composition, source, unit cell
"Ta2O5 (β, orthorhombic, small subcell)", measured, b = 3.66 Å
"Zr0.1Ce0.9O2 (cubic, hydrothermally treated at 1000 C)", measured, a = 5.384 Å
"Mn11Ge8 (orthorhombic Cr11Ge8 type, Pnam setting)", measured, "a = 13.201 Å, b = 15.878 Å, c = 5.087 Å"
"Mg6Fe2(OH)16CO3(H2O)4 (sjögrenite, hexagonal)", measured, "a = 6.2 Å, c = 15.57 Å"
"B2O3 (P31, hexagonal)", measured, "a = 4.325 Å, c = 8.317 Å"
"K4Nb6O17 (orthorhombic, lamellar, P21nb setting)", measured, "a = 7.83 Å, b = 33.21 Å, c = 6.46 Å"
LiSnS2 (P-3m1), measured, "a = 3.67 Å, c = 7.9 Å"
Mn(H2O)6SnCl6 (S6_1), measured, "a = 10.66 Å, c = 11.06 Å"
"Ca9MgCl2(PO4)6 (P63/m, H5_7 type)", measured, "a = 9.62 Å, c = 6.89 Å"
Cd(Hg2)2Hg3O4(CrO4)2 (298 K), measured, "a = 6.185 Å, b = 7.316 Å, c = 8.504 Å"
Ni3Pb2S2 (rhombohedral (shandite)), measured, a = 5.594 Å
CuMnO2 (crednerite), measured, b = 2.883 Å
Sb2O4 (β (monoclinic)), measured, "a = 12.06 Å, b = 4.834 Å, c = 5.383 Å"
Li3In2(PO4)3 (hexagonal low-temperature modification), measured, "a = 8.432 Å, c = 23.268 Å"
"S (γ, monoclinic)", measured, "a = 8.54 Å, b = 13.08 Å, c = 8.25 Å"
"Fe (Im-3m, δ, bcc, 1663 K)", measured, a = 2.938 Å
Mg4Al10Si2O23 (sapphirine), measured, "a = 9.7 Å, b = 14.55 Å, c = 10.05 Å"
Dy2SiO4Se, measured, "a = 6.036 Å, b = 6.964 Å, c = 10.812 Å"
LaAg0.80Au0.20Sb2 (powder), measured, "a = 4.399 Å, c = 10.767 Å"
"PbZrO3 (distorted perovskite, pseudocubic subcell; superstructure cell is 3 times this)", measured, a = 4.13 Å
"GaPt3 (P4/mbm, powder, GaPt3 type, low-temperature)", measured, "a = 5.472 Å, c = 7.886 Å"
"FeSi (P213, B20)", measured, a = 4.483 Å
La1.85Sr0.15Cu0.995Ni0.005O4 (powder), measured, "a = 3.78 Å, c = 13.227 Å"
"TbO2 (Fm-3m, fluorite type)", measured, a = 5.22 Å
"Ho3Ni7B2 (P63/mmc, 298 K)", measured, a = 5.068 Å
(NH4)Ni2(HMoO4)(MoO4)(OH)2 (R-3m), measured, "a = 6.015 Å, c = 21.881 Å"
NbF5 (monoclinic), measured, "a = 9.63 Å, b = 14.43 Å, c = 5.12 Å"
FeAsO4(H2O)2 (scorodite), measured, "a = 10.28 Å, b = 10 Å, c = 8.9 Å"
MnSiN2 (orthorhombic), measured, "a = 5.273 Å, b = 6.504 Å, c = 5.07 Å"
Er (293 K), measured, c = 5.58 Å
K2Ti4O9, measured, "a = 18.25 Å, b = 3.79 Å, c = 12.01 Å"
"FeNbSi2 (orthorhombic, TiMnSi2 or TiFeSi2 type)", measured, "a = 7.576 Å, b = 9.733 Å, c = 8.689 Å"